{"formula": "LiNbO3", "source": "experimental", "piezoelectric coefficient e16 [C/m²]": -2.5}